formula & method & linear thermal expansion coefficient [10⁻⁶/K] \\
\hline
Mn (cubic, 298 K) & experiment & 21.6 \\
ScMgAlO4 (R-3m, along a) & experiment & 6.2 \\
Al2O3 (ceramic, 99.8% alumina, sintered, not fully dense, 298 to 473 K) & experiment & 6.7 \\
Ir (Fm-3m, fcc) & experiment & 6.4 \\
Ba (bcc, 298 K) & experiment & 20.6 \\
Cd (293 to 373 K) & experiment & 31.5 \\
Cu (polycrystal, 99.90% pure, annealed wire) & experiment & 17 \\
TiO2 (tetragonal, along c) & experiment & 9.94 \\
Al2O3 (ceramic, alumina package material, 300 K) & experiment & 6.5 \\
Pr0.4Sr0.6Co0.8Fe0.2O3 (perovskite, 373 to 973 K) & experiment & 18.5 \\
PuC (Fm-3m, NaCl type) & experiment & 9.7 \\
Ag & experiment & 19.5 \\